Experimental results

Measurements on Mg2SiO4 (polycrystal, wadsleyite (β), adiabatic, anhydrous, 300 K) yield a bulk modulus of 170.3 GPa.
Measurements on MgSiO3 (Pbcn, protoenstatite) yield a bulk modulus of 112 GPa.
By experiment, one obtains for Th a bulk modulus of 54.2 GPa.
Measurements on CaO (adiabatic, isotropic average, 1200 K) yield a bulk modulus of 98.7 GPa.
Measurements on I yield a bulk modulus of 8.703 GPa.
Measurements on MgO (Fm-3m, rock salt, adiabatic, from single-crystal constants, 298 K) yield a bulk modulus of 162.6 GPa.
By experiment, one obtains for Kr (fcc, 0 K) a bulk modulus of 3.4 GPa.
Measurements on Ti0.7263Nb0.2041Ta0.0349Zr0.0346 (Im-3m, β (bcc), composition converted from wt%) yield a bulk modulus of 110.8 GPa.